The band gap in Ag2SO3 amounts to 3.31 eV.

Ag0.5In0.5ZnS2 ($E_g$ = 1.95 eV) is a semiconductor.

The band gap of AgTh2 is 0 eV, as it is metallic.

It takes about 2.8 eV to lift an electron across the band gap of AgF.